| formula | static permittivity, lab-measured |
|---|---|
| BN (ceramic, ceramic of density 2.0 g/cm3, 773 K) | 4.6 |
| BaTi0.5Ga0.25Nb0.25O3 (ceramic, at 4 GHz) | 86 |
| TiO2 (P42/mnm, ceramic, rutile, at 1 MHz, 299 K) | 100 |
| AgBr (290 K) | 12.44 |
| AlN (film, c-axis oriented sputtered film, along c, 298 K) | 10.17 |
| H2O (P63/mmc, ice Ih, 273 K) | 91.6 |
| H2O (ice, approximate value, 253 K) | 98 |
| Ag3AsS3 (proustite, unclamped, at 20 MHz, in the basal plane, 298 K) | 16.5 |
| AlN (ceramic, typical commercial ceramic, at 1 MHz, 298 K) | 8.6 |
| MgO (periclase, 10^2-10^8 Hz, 298 K) | 9.65 |
| CdSe (hexagonal, point group 6mm, clamped, in the basal plane) | 9.53 |
| NaBr | 6.38 |
| CuCl (cubic, at 3 MHz, 293 K) | 10 |
| ((K0.49Na0.49Li0.02)(Nb0.72Sb0.03Ta0.25)O3)0.99(CaZrO3)0.01 (ceramic, 001-textured, F001 82%) | 1814 |
| Ba6Ti2Nb8O30 (along c) | 209 |
| KH2AsO4 (constant stress (unclamped), in the basal plane) | 54 |